Reported measurements

ZnTe (at 1058 nm, cubic, d14) was studied experimentally, and its second-harmonic coefficient equals 95 pm/V.
LiTaO3 (d31) was studied experimentally, and its second-harmonic coefficient equals -0.85 pm/V.
SiC (at 1064 nm, hexagonal, d15) was studied experimentally, and its second-harmonic coefficient equals 9.1 pm/V.
As measured, BaB2O4 (at 1064 nm, β, d22, absolute value) is found to have a second-harmonic coefficient of 2.1 pm/V.
PbS2O6(H2O)4 (at 1064 nm, d11) was studied experimentally, and its second-harmonic coefficient equals 0.096 pm/V.
KNbO3 (orthorhombic (mm2), d32, fundamental 1064 nm where available) was studied experimentally, and its second-harmonic coefficient equals -11 pm/V.
LiB3O5 (at 1060 nm, d32, 298 K) was studied experimentally, and its second-harmonic coefficient equals 0.85 pm/V.
LiNbO3 (at 1058 nm, d22) was studied experimentally, and its second-harmonic coefficient equals 2.6 pm/V.